Values from experiment

When Ba4.2Nd9.2Ti18O54 (ceramic, at 3 GHz, randomly oriented grains) is measured, the static permittivity is 87.
Researchers measured PbTe (298 K) and found that its static permittivity is 428.